Bandgap
- PRuTi: 0 eV
- TiCo: 0 eV